Experimental results

- CaLa2F8: melting point (measured) 1420 °C
- PBr3: melting point (measured) -42 °C
- Li2TiO3: melting point (measured) 1540 °C
- Cl (Cl2 molecular): melting point (measured) -101 °C
- CsSrBr3: melting point (measured) 759 °C
- S (β-monoclinic, to equilibrium liquid): melting point (measured) 115 °C
- Fe2Zr (Fd-3m, MgCu2 type): melting point (measured) 1680 °C
- PbS (Fm-3m, galena): melting point (measured) 1120 °C
- FeAsS (arsenopyrite): melting point (measured) 700 °C
- Li3AlF6: melting point (measured) 785 °C
- SmS (approximate): melting point (measured) 2300 °C
- K2CrO4: melting point (measured) 973 °C
- BeB12 (δ): melting point (measured) 2300 °C
- Y2O3 (freezing point): melting point (measured) 2380 °C
- CsI: melting point (measured) 630 °C
- NaHSO4: melting point (measured) 186 °C
- K2CaSiO4 (hexagonal): melting point (measured) 1630 °C
- Fe3C (orthorhombic): melting point (measured) 1230 °C
- GeBi4Te4 (hexagonal, incongruent): melting point (measured) 538 °C
- Rb2Se: melting point (measured) 740 °C
- Au (newer measurements): melting point (measured) 1060 °C
- HfC (Fm-3m, B1): melting point (measured) 3820 °C
- Mg: melting point (measured) 648 °C
- Cu2SnTe3 (incongruent): melting point (measured) 411 °C
- Cd (hexagonal): melting point (measured) 321 °C
- Ba: melting point (measured) 729 °C
- Zr3Si2: melting point (measured) 2210 °C
- TaCl5: melting point (measured) 221 °C
- Fe (99.9% Fe): melting point (measured) 1540 °C
- Ti3Cu4 (incongruent, peritectic): melting point (measured) 935 °C
- Pt0.899Ir0.101 (Pt-10 wt% Ir): melting point (measured) 1800 °C
- S (monoclinic β (S8)): melting point (measured) 119 °C